Experimental results

compound, source, cohesive energy [kJ/mol]
"Mg (heat of sublimation at 0 K, 0 K)", experimental, 145
"Rh (Fm-3m, fcc, standard enthalpy of atomisation)", experimental, 556
Mn (cubic), experimental, 288
"S (atomisation enthalpy at 298 K from standard-state element, 298 K)", experimental, 277
S (standard enthalpy of atomisation), experimental, 278
"Cu (Fm-3m, fcc, sublimation enthalpy at 298 K, 298 K)", experimental, 337
"Au (atomization enthalpy at 298 K, 298 K)", experimental, 369
"Dy (heat of sublimation at 25 C, 298 K)", experimental, 290